Q: What activation energy of diffusion has been measured for U (Im-3m, polycrystal, γ, for Co, 1056 to 1262 K)?
A: 13 kcal/mol.

Task: give the experimental result for Co0.493Al0.507 (Pm-3m, B2, for Co, 1273 to 1573 K).
Answer: activation energy of diffusion 65 kcal/mol

Task: give the experimental result for Mo (polycrystal, for Mo, 2428 to 2813 K).
Answer: activation energy of diffusion 110 kcal/mol

Task: give the experimental result for Al (for Au, 641 to 928 K).
Answer: activation energy of diffusion 28 kcal/mol

Task: give the experimental result for Fe (bcc, for Si).
Answer: activation energy of diffusion 48 kcal/mol

Task: give the experimental result for Zn0.9915Ag0.0085 (for Zn, in the basal plane, 618 to 693 K).
Answer: activation energy of diffusion 23 kcal/mol

Q: What activation energy of diffusion has been measured for Zr (β, chemical diffusion, for N, 1193 to 1913 K)?
A: 31 kcal/mol.

Q: What activation energy of diffusion has been measured for Cu0.525Zn0.475 (Im-3m, β, A2 bcc, 47-48 at% Zn, disordered, for Cu, 770 to 1090 K)?
A: 22 kcal/mol.

Q: What activation energy of diffusion has been measured for Ti (polycrystal, β, higher-energy term of two, for Fe, 1173 to 1873 K)?
A: 55 kcal/mol.

Task: give the experimental result for UO2 (polycrystal, for Th, 1473 to 1773 K).
Answer: activation energy of diffusion 98 kcal/mol

Q: What activation energy of diffusion has been measured for Ti (polycrystal, β, high-energy term of two-exponential fit, for P, 1218 to 1873 K)?
A: 56 kcal/mol.

Task: give the experimental result for Ag2S (α (cubic, high-temperature), for S).
Answer: activation energy of diffusion 24 kcal/mol

Q: What activation energy of diffusion has been measured for Mo (Im-3m, bcc, low-temperature term of two-exponential fit, for Mo)?
A: 104 kcal/mol.

Q: What activation energy of diffusion has been measured for Ag3Sn (polycrystal, for Sn, 473 to 673 K)?
A: 23 kcal/mol.

Q: What activation energy of diffusion has been measured for Nb0.18U0.82 (γ, chemical interdiffusion, for Nb, 1165 to 1398 K)?
A: 33 kcal/mol.

Task: give the experimental result for Ni (Fm-3m, fcc, for H).
Answer: activation energy of diffusion 8.7 kcal/mol